Reported measurements

Experiment gives MgCN2 a formation enthalpy of -252.3 kJ/mol.